## CdTe (film, sputtered, mixed cubic and hexagonal)
Lab-measured results
bulk plasmon energy: 16.7 eV

## LiF
Lab-measured results
bulk plasmon energy: 25.3 eV

## Sb (film, maximum of Im(1/eps) from reflectance)
Lab-measured results
bulk plasmon energy: 16 eV

## Sb
Lab-measured results
bulk plasmon energy: 16 eV

## Na (Na metal formed in electron-irradiated NaBr and NaI films)
Lab-measured results
bulk plasmon energy: 5.7 eV

## Ag (volume plasmon at zero wave vector)
Lab-measured results
bulk plasmon energy: 3.8 eV

## Si
Lab-measured results
bulk plasmon energy: 17 eV

## SN (approximate, polymeric (SN)x, disperses with wave vector, along parallel to polymer axis)
Lab-measured results
bulk plasmon energy: 2.5 eV